Cadmium diphosphide is a semiconductor whose energy gap is around 2.02 eV.

Ag5Cd8 is a metallic conductor, and has no energy gap.